Values from experiment

Researchers measured Pt (film, at 600 nm, electrolytically deposited, normal incidence) and found that its reflectance is 64.2 %.
Researchers measured Pb5Sb8S17 (C2/c, at 640 nm, plagionite, R1, lower reflectance of anisotropic section) and found that its reflectance is 31.2 %.